Reported measurements

ZnBr2(H2O)2 | experimental | unit cell a = 10.435 Å, b = 10.367 Å, c = 7.961 Å
NdRhO3 (orthorhombic, Pnma setting) | experimental | unit cell a = 5.752 Å, b = 7.77 Å, c = 5.376 Å
LaNiO3 (trigonal) | experimental | unit cell a = 5.452 Å, c = 13.157 Å
Sm2CoO4 (Ruddlesden-Popper type) | experimental | unit cell a = 5.312 Å, b = 5.363 Å, c = 11.869 Å